AgMg is a metallic conductor, and has no gap.

Al₂Mg₃ is metallic, so its gap is 0 eV.